Measured properties

[measured] Y (polycrystal, hcp, typical values, averaged from single-crystal data, 293 K): linear thermal expansion coefficient = 11.3 10⁻⁶/K
[measured] TaC (approximate): linear thermal expansion coefficient = 6.8 10⁻⁶/K